Laboratory data

According to lab measurements, ZnGeAs2 has a melting point of 850 °C.
According to lab measurements, W2B (I4/mcm, CuAl2 type) has a melting point of 2770 °C.
According to lab measurements, Y2Al (incongruent) has a melting point of 1020 °C.
According to lab measurements, Na2ThF6 (congruent) has a melting point of 705 °C.